Measured properties

| compound | bond length [Å], experimental |
|---|---|
| BaSe(S2O3)2(H2O)2 (Pnma, for S-Se) | 2.17 |
| PF5 (axial bond, for P-F, 109 K) | 1.58 |
| H2O (ice III, average hydrogen-bond length, for O-O, 110 K) | 2.78 |
| ReO3 (Pm-3m, ReO3 type, for Re-O) | 1.875 |
| Mo2C (α, oP12, for Mo-Mo) | 2.93 |
| USiO4 (coffinite, shorter of two U-O distances, for U-O) | 2.32 |
| NiO (Fm-3m, rock-salt, for Ni-O) | 2.085 |
| Th2Co7 (P63/mmc, powder, α, Ce2Ni7 type, for Co-Co) | 2.51 |
| TeAuCl7 (P-1, shortest of three Te-Cl bonds, for Te-Cl) | 2.291 |
| CuSO4(H2O)5 (water 5, H2, for O-H) | 0.96 |
| Ca5(SiO4)2(OH)2 (calcium chondrodite, average over Ca coordination polyhedra, for Ca-O) | 2.378 |
| SmOBr (to four Br in same layer, for Sm-Br) | 3.21 |
| Tm2S3 (I-43d, defect Th3P4 type, for Tm-S) | 2.71 |
| V3O5 (P2/c, low-temperature monoclinic, V(22)-O(32), two bonds, for V-O, 298 K) | 1.9815 |
| CoOOH (γ, for Co-O) | 1.9 |
| SbI3 (monoclinic, longest of three inequivalent bonds, for Sb-I) | 2.774 |
| BaAg2Ge2 (I4/mmm, ThCr2Si2 type, for Ge-Ge) | 2.57 |
| LiF (for Li-F) | 2.009 |
| MgO (average distance, for Mg-O) | 2.11 |
| Cs2ZrCl6 (Fm-3m, powder, K2PtCl6 type, for Zr-Cl) | 2.45 |
| NiNb3S6 (P6322, ordered 2s-NbS2 type, Nb(2) site, shorter of two, for Nb-S) | 2.46 |
| VOSO4(H2O)5 (short vanadyl V=O bond, for V-O) | 1.59 |
| Tl0.96Ba2Nd0.2Ca0.8Cu2O6.86 (mixed Ca/Nd site, for Ca/Nd-O) | 2.471 |
| OsSb2 (loellingite, for Sb-Sb, 298 K) | 2.889 |
| Mg2SiO4 (gamma, mean of six cation-oxygen distances in octahedral site, for Mg-O) | 2.07 |
| C (amorphous, prepared from polyfurfuryl alcohol resin, for C-C) | 1.425 |
| Sb (trigonal, for Sb-Sb, 298 K) | 2.9 |
| InMo6S8 (R-3, rhombohedral, shortest distance from M atom in site 1, for In-S) | 2.452 |
| NaPF6 (Fm-3m, powder, for Na-F) | 2.34 |
| GaTeCl (Pnnm, orthorhombic, for Ga-Cl) | 2.182 |
| LaOI (P4/nmm, PbFCl type, for La-I) | 3.48 |
| Cu4Te3 (for Cu-Te) | 2.65 |